Values from experiment

[experimental] Y3Fe5O12 (Ia-3d, garnet, 300 K): thermal conductivity = 7.4 W/(m K)
[experimental] Au (99.99% pure bonding wire): thermal conductivity = 312 W/(m K)
[experimental] BN (monolayer, hexagonal, in the basal plane, 298 K): thermal conductivity = 751 W/(m K)
[experimental] Si (103 K): thermal conductivity = 856 W/(m K)
[experimental] NaCl (Fm-3m, 500 K): thermal conductivity = 4 W/(m K)
[experimental] Cu (polycrystal, electrolytic tough pitch, 99.94% Cu, 0.04% O, 293 K): thermal conductivity = 393 W/(m K)
[experimental] Al2O3 (alumina): thermal conductivity = 35 W/(m K)
[experimental] WC (293 K): thermal conductivity = 120 W/(m K)
[experimental] HfN (ceramic, stoichiometric): thermal conductivity = 28 W/(m K)
[experimental] Au (pure, 293 K): thermal conductivity = 295 W/(m K)
[experimental] KMg3AlSi3O10(OH)2 (phlogopite, parallel to the layers, in the basal plane): thermal conductivity = 4.9 W/(m K)
[experimental] Cr3C2 (orthorhombic): thermal conductivity = 19.2 W/(m K)